Laboratory data

| composition | refractive index, experimental |
|---|---|
| P2O5 (at 589 nm, R form, least principal value) | 1.545 |
| Mg7Fe2Si4O16F2 (at 589 nm, clinohumite, least principal value) | 1.664 |
| Au (at 193 nm) | 1.426 |
| KAlSi3O8 (at 589 nm, adularia, natural, 90.5 mol% Or, 8.3% Ab, middle principal value) | 1.5228 |
| Ta2O5 (film, at 550 nm, reactive low-voltage ion plated, unheated substrate) | 2.23 |
| SiO2 (amorphous, film, at 546.1 nm, thermal oxide grown in dry O2 at 700 C, approximate) | 1.475 |
| KCl (Fm-3m, at 656.3 nm, sylvite, 291 K) | 1.4872 |
| TlBr (n_infinity, electronic long-wavelength limit) | 2.271 |
| CsMnCl3 (R-3m, at 643.3 nm, I, in the basal plane) | 1.692 |
| PbCO3 (least principal value) | 1.813 |
| FeSi2 | 3.991 |
| CaCO3 (at 589.3 nm, calcite, relative to air, in the basal plane, 298 K) | 1.6585 |
| NH4ClO4 (at 589 nm, orthorhombic, anisotropic crystal) | 1.4833 |
| Pb2Ca6(SO4)2(OH)2(H2O)4Mn(Si3O9)2 (C2/m, at 589 nm, roeblingite, greatest principal value) | 1.678 |
| Ba2NaNb5O15 (at 633 nm, along b) | 2.324 |
| NaCu4(AsO4)3 (at 589 nm, least principal value) | 1.76 |
| NaH2PO4(H2O)2 (at 589 nm, least principal value, 298 K) | 1.4401 |
| Au (film, at 550 nm) | 0.382 |
| Fe(ClO4)2(H2O)6 (at 589 nm, least principal value) | 1.478 |
| GaAs (at 546.1 nm, chemically etched, thin native oxide accounted for) | 4.05 |
| Y4Al2O9 (film, sputtered film, middle of transparent range) | 1.76 |
| LiNbO3 (at 780 nm, congruent, as-grown, along c, 298 K) | 2.18 |
| Se (at 1060 nm, γ, hexagonal, along c, 296 K) | 3.608 |
| Ni2Si (film, at 12398 nm, polycrystalline film) | 7.853 |
| SrSO4 (at 589 nm, celestine, least principal value, 291 K) | 1.6215 |
| AgGaS2 (at 5300 nm, along c, 293 K) | 2.34 |
| SiO2 (amorphous, at 587.6 nm, quartz amorphised by neutron irradiation, 1.5e20 cm-2) | 1.47 |
| TiO2 (film, at 600 nm, ALD) | 2.3 |
| SiO2 (amorphous, film, approximate) | 1.46 |
| Ca3Ge(SO4)2(OH)6(H2O)3 (at 589 nm, schaurteite) | 1.569 |
| Ge (at 10000 nm, low resistivity n-type) | 4.0032 |
| CaCoAsO4OH (at 589 nm, greatest principal value) | 1.802 |